Values from experiment

Q: What band gap has been measured for CuAlS2 (I-42d, chalcopyrite, direct)?
A: 3.5 eV.

Task: give the experimental result for Zn4B6O13.
Answer: band gap 5.8 eV

Q: What band gap has been measured for BaTiS3 (P63cm, hexagonal, approximate value)?
A: 0.3 eV.

Q: What band gap has been measured for NaBa4Ge3S10Cl (hexagonal)?
A: 3.5 eV.

Task: give the experimental result for SiC (P63mc, 4H, indirect, approximate value).
Answer: band gap 3.3 eV

Task: give the experimental result for PbI2 (hexagonal, 298 K).
Answer: band gap 2.3 eV

Task: give the experimental result for Ag0.22In0.22Zn1.56S2 (solid solution of AgInS2 and ZnS).
Answer: band gap 2.3 eV

Q: What band gap has been measured for Bi0.88Sb0.12 (thermal gap from electrical measurements)?
A: 0.014 eV.

Task: give the experimental result for VO2 (semiconducting state, below transition).
Answer: band gap 0.7 eV

Q: What band gap has been measured for In0.52Al0.48As?
A: 1.5 eV.

Q: What band gap has been measured for GaSb (F-43m, zinc-blende, direct)?
A: 0.7 eV.

Q: What band gap has been measured for CeO2?
A: 3.4 eV.

Task: give the experimental result for In1.8Sb0.2S3 (trigonal, γ-In2S3 type).
Answer: band gap 1.6 eV

Q: What band gap has been measured for Hg0.65Cd0.35Te?
A: 0.3 eV.

Task: give the experimental result for Cu2O (0 K).
Answer: band gap 2.2 eV

Q: What band gap has been measured for AgSbO3?
A: 2.3 eV.

Q: What band gap has been measured for CaS (Fm-3m, rock salt)?
A: 4.4 eV.

Task: give the experimental result for SiC (cubic).
Answer: band gap 2.3 eV

Task: give the experimental result for Si (approximate, temperature not clearly stated).
Answer: band gap 1.2 eV

Task: give the experimental result for Ga2O3.
Answer: band gap 4.9 eV

Q: What band gap has been measured for InSe (n-type, long-wavelength photoresponse cut-off, photocurrent spectrum cut-off)?
A: 1.3 eV.

Task: give the experimental result for InAs (direct, recommended value).
Answer: band gap 0.4 eV

Q: What band gap has been measured for SiO2 (amorphous, film, approximate, thermally grown oxide, photoconductivity field dependence)?
A: 9.3 eV.

Q: What band gap has been measured for ZnS (P63mc, 6H)?
A: 3.8 eV.